{"formula": "Hg (α, rhombohedral)", "source": "experimental", "bulk modulus [GPa]": 38}
{"formula": "RbCl (Fm-3m, NaCl structure)", "source": "experimental", "bulk modulus [GPa]": 16}
{"formula": "Ni2Si (Pnma, orthorhombic Pbnm)", "source": "experimental", "bulk modulus [GPa]": 147}
{"formula": "BaO (cubic, adiabatic, 298 K)", "source": "experimental", "bulk modulus [GPa]": 71}
{"formula": "HfN (Fm-3m, rock salt)", "source": "experimental", "bulk modulus [GPa]": 306}
{"formula": "KCl (sylvite, 298 K)", "source": "experimental", "bulk modulus [GPa]": 17}
{"formula": "K (0 K)", "source": "experimental", "bulk modulus [GPa]": 3.7}
{"formula": "SrTiO3 (Pm-3m, perovskite, cubic, adiabatic, from single-crystal elastic constants, 298 K)", "source": "experimental", "bulk modulus [GPa]": 174}
{"formula": "MgO (isothermal, 1000 K)", "source": "experimental", "bulk modulus [GPa]": 141}
{"formula": "SiO2 (P42/mnm, stishovite, linear fit to 85 kbar, 298 K)", "source": "experimental", "bulk modulus [GPa]": 300}
{"formula": "Al2O3 (R-3c, corundum, isothermal)", "source": "experimental", "bulk modulus [GPa]": 254}
{"formula": "Al2O3 (R-3c, ceramic, corundum, 99.5% purity)", "source": "experimental", "bulk modulus [GPa]": 228}